compound & method & heat capacity [J/(mol K)] \\
\hline
Al (mean over 0-100 C, 273 to 373 K) & experiment & 24.29 \\
Fe3O4 (Fd-3m, magnetite, 298.15 K) & experiment & 147.24 \\